Laboratory data

Researchers measured Sm3Fe27Ti2 (Nd3(Fe,Ti)29 type) and found that its unit cell is a = 10.62 Å, b = 8.56 Å, c = 9.72 Å.
When MoSi2 (C20 type) is measured, the unit cell is a = 3.21 Å, c = 7.88 Å.